formula	transition pressure (measured) [kbar]
Bi (III, to Bi V, centre of hysteresis)	76
Y2O3 (cubic, to monoclinic, approximate onset, completed near 130 kbar, 298 K)	110
H2O (P41212, ice III, to ice V, 256 K)	3.5
CsMnCl3 (9R, to 6H, approximate, at high temperature)	10